{"formula": "CaMn14SiO24 (braunite, ordered variety, tetragonal)", "source": "lab-measured", "density [g/cm³]": 4.73}
{"formula": "Mg(NO3)2(H2O)6 (P21/c, nitromagnesite)", "source": "lab-measured", "density [g/cm³]": 1.64}